{"formula": "Ba2TiSi2O8", "source": "experimental", "melting point [°C]": 1440}